compound	refractive index (experimental)
BiAsO4 (at 589 nm, rooseveltite, least principal value)	2.14
Al4C3 (at 589 nm, hexagonal, along c)	2.75